According to lab measurements, Ti (high temperature, near melting point) has a mean surface energy of 1.7 J/m².
In the laboratory, In shows a mean surface energy of 0.6 J/m².
According to lab measurements, Au (fcc, best value, extrapolated to 0 K, 0 K) has a mean surface energy of 1.56 J/m².
According to lab measurements, V (Im-3m, bcc) has a mean surface energy of 2.5 J/m².
According to lab measurements, TiO2 (ceramic) has a mean surface energy of 0.75 J/m².
In the laboratory, Cu (in lead vapour, lead-adsorbed surface, not clean, 1023 K) shows a mean surface energy of 0.73 J/m².
In the laboratory, Ca(OH)2 (powder, total surface enthalpy) shows a mean surface energy of 1.18 J/m².
According to lab measurements, Tl (in vacuum or argon, 545 K) has a mean surface energy of 0.562 J/m².
In the laboratory, AlOOH (boehmite, surface enthalpy) shows a mean surface energy of 0.5 J/m².
In the laboratory, Nb (surface tension of solid, 2523 K) shows a mean surface energy of 2.1 J/m².
In the laboratory, TiO2 (I41/amd, anatase, anhydrous surface) shows a mean surface energy of 0.74 J/m².
In the laboratory, Sn (in air, 486 K) shows a mean surface energy of 0.685 J/m².
In the laboratory, ZrO2 shows a mean surface energy of 0.6 J/m².
In the laboratory, Ag (average over orientations, solid-vapour, 1176 K) shows a mean surface energy of 1.14 J/m².
In the laboratory, W (at elevated temperature) shows a mean surface energy of 2.9 J/m².
According to lab measurements, Fe (Fm-3m, γ, 1648 K) has a mean surface energy of 2.15 J/m².
According to lab measurements, Fe2O3 (maghemite (γ, defect spinel)) has a mean surface energy of 0.8 J/m².
In the laboratory, Mo (at the melting point) shows a mean surface energy of 1.96 J/m².
According to lab measurements, C (graphite, solid-vapour, as fibre reinforcement) has a mean surface energy of 0.07 J/m².
In the laboratory, Ni (polycrystal) shows a mean surface energy of 2.664 J/m².
In the laboratory, Al shows a mean surface energy of 1.14 J/m².
According to lab measurements, Fe (bcc) has a mean surface energy of 2.1 J/m².
According to lab measurements, Sn (473 K) has a mean surface energy of 0.67 J/m².
According to lab measurements, Cu (approximate, 300 K) has a mean surface energy of 2 J/m².